Measured properties

compound & method & band gap [eV] \\
\hline
SnO2 (rutile, direct, 300 K) & experiment & 3.6 \\
SnS (indirect) & experiment & 1.2 \\
GaN (direct) & experiment & 3.5 \\
BiI3 (indirect, low temperature) & experiment & 2.01 \\
SrTiO3 (film, in capacitor with Ru electrode, internal photoemission) & experiment & 3.2 \\
SrTiO3 (perovskite, indirect) & experiment & 3.1 \\
CoAs3 (Im-3, skutterudite, approximate) & experiment & 0.13 \\
BN (P63/mmc, film, hexagonal, direct band-to-band transition, photocurrent excitation spectroscopy, 298 K) & experiment & 6.42 \\
In2S3 (β, direct) & experiment & 2.0 \\
KSb (monoclinic) & experiment & 0.9 \\
ZnS (F-43m, zincblende, direct, 300 K) & experiment & 3.66 \\
Cu2O & experiment & 1.93 \\